Experimental results

| formula | Curie temperature [K], measured |
|---|---|
| La0.7Sr0.3Mn0.8Al0.2O3 | 226.44 |
| GaV4S8 (R3m, rhombohedral lacunar spinel, onset of magnetic order, cycloidal phases present) | 13 |
| Gd0.667Y0.333 | 211 |
| Co0.9259Rh0.0741 (Fm-3m, fcc) | 1277 |
| Ba2MnReO6 | 110 |
| UFeO4 | 42 |
| Fe2O3 (γ (maghemite), ferrimagnetic Neel temperature, undoped) | 850 |
| Ga0.92Mn0.08As (film, annealed, nominal 8% Mn) | 173 |
| Co2TiGe (Fm-3m, L2_1) | 386 |
| Fe51Ni49 | 773 |
| CrSe (CVD-grown flakes, approximate) | 280 |
| GdBaCo2O5.5 (paramagnetic to ferromagnetic transition; antiferromagnetic at lower temperature) | 300 |
| MnAs (first-order transition) | 318 |
| HgCr1.7In0.3Se4 | 73 |
| Rh2FeSb (tetragonally distorted Heusler) | 510 |
| Nd0.7Sr0.3MnO3 (film, 16O isotope) | 203.9 |
| Ba3FeU2O9 | 123 |
| Gd2Fe17 (R-3m, Th2Zn17 type) | 478 |
| MnMn(CN)6 | 49 |
| LaMn1.9Fe0.1Si2 (I4/mmm, ThCr2Si2 type) | 285 |
| MnNiSi0.4Ge0.6 | 460 |
| TbMn6Sn6 | 423 |
| TbMn6Sn6 (P6/mmm, HfFe6Ge6 type, ferrimagnetic ordering temperature, printed as T_N) | 423 |
| GdPd (Cmcm, CrB type) | 39.5 |
| EuS (Fm-3m, rock-salt, undoped) | 16.5 |
| Dy (P63/mmc, hcp, transition from helical antiferromagnet) | 85 |
| NpB2 (polycrystal, hexagonal) | 99.5 |
| HoCu4Ag (F-43m, polycrystal, AuBe5 type) | 22 |
| NdRu4P12 (polycrystal, filled skutterudite) | 1.5 |
| Ca2FeReO6 (monoclinic double perovskite) | 540 |
| RuSr2GdCu2O8 (ordering of RuO2 layers) | 135 |
| In0.91Mn0.09As (film, p-type, single heterostructure on GaSb) | 55 |